{"formula": "KCl ((100) face, fracture energy)", "source": "experimental", "surface energy [J/m²]": 0.25}
{"formula": "C (diamond, freshly cleaved, rounded value)", "source": "experimental", "surface energy [J/m²]": 5}
{"formula": "Ge ((111) face, near liquid nitrogen temperature)", "source": "experimental", "surface energy [J/m²]": 1.06}
{"formula": "KCl ((100) face, 298 K)", "source": "experimental", "surface energy [J/m²]": 0.11}
{"formula": "Al2Si2O5(OH)4 (kaolinite, basal face, in dry atmosphere)", "source": "experimental", "surface energy [J/m²]": 0.25}
{"formula": "CaCO3 (298 K)", "source": "experimental", "surface energy [J/m²]": 0.23}
{"formula": "MgO ((100) face, 77 K)", "source": "experimental", "surface energy [J/m²]": 1.5}
{"formula": "C (Fd-3m, (111) face, diamond, cleavage energy, natural diamond)", "source": "experimental", "surface energy [J/m²]": 5.5}
{"formula": "NaCl (fracture surface energy of cleavage plane, in vacuum, 98 K)", "source": "experimental", "surface energy [J/m²]": 0.24}
{"formula": "GaAs ((110) face)", "source": "experimental", "surface energy [J/m²]": 0.76}
{"formula": "BaF2 (solid-vapour)", "source": "experimental", "surface energy [J/m²]": 0.28}